Experimental results

## PbI2
Lab-measured results
melting point: 393 °C

## RbBr (fcc)
Lab-measured results
melting point: 682 °C

## Ce
Lab-measured results
melting point: 798 °C

## CsF (Fm-3m, NaCl type)
Lab-measured results
melting point: 690 °C

## Ag10Ge3S11 (incongruent)
Lab-measured results
melting point: 742 °C

## KSCN
Lab-measured results
melting point: 172 °C

## As2O3 (cubic)
Lab-measured results
melting point: 275 °C

## Nd3Ga5O12 (Ia-3d, garnet)
Lab-measured results
melting point: 1515 °C

## ZnSe
Lab-measured results
melting point: 1525 °C

## Au10Sn (P63/mmc, β, Ni3Ti type, incongruent)
Lab-measured results
melting point: 532 °C

## Pu5Si3 (incongruent)
Lab-measured results
melting point: 1377 °C

## RuAl (Pm-3m, CsCl type (B2))
Lab-measured results
melting point: 2050 °C

## VC (fcc metal lattice)
Lab-measured results
melting point: 2650 °C

## N2F4 (solid)
Lab-measured results
melting point: -161.5 °C

## NH4V(SO4)2(H2O)12 (alum, cubic, melts in its water of crystallization)
Lab-measured results
melting point: 45 °C

## Eu2O2S (trigonal)
Lab-measured results
melting point: 2260 °C

## Pt0.779Rh0.221 (13 wt% Rh)
Lab-measured results
melting point: 1860 °C

## Si2F6
Lab-measured results
melting point: -18.7 °C

## NaBO2(OH)2(H2O)3
Lab-measured results
melting point: 63 °C

## NaOH
Lab-measured results
melting point: 314 °C

## NiAs (hexagonal)
Lab-measured results
melting point: 967 °C

## GeO2 (P3221, hexagonal)
Lab-measured results
melting point: 1115 °C

## HNF2 (solid)
Lab-measured results
melting point: -116 °C

## Mg4Al3
Lab-measured results
melting point: 463 °C

## TiFe2 (P63/mmc, MgZn2 type, congruent)
Lab-measured results
melting point: 1427 °C

## Ba2Si3O8
Lab-measured results
melting point: 1449 °C

## Na2B4O7(H2O)10 (monoclinic)
Lab-measured results
melting point: 75 °C

## WCl5
Lab-measured results
melting point: 243 °C

## USi2 (congruent)
Lab-measured results
melting point: 1700 °C

## Sm (Im-3m, bcc)
Lab-measured results
melting point: 1072 °C

## HfO2 (cubic)
Lab-measured results
melting point: 2910 °C

## Pb
Lab-measured results
melting point: 322 °C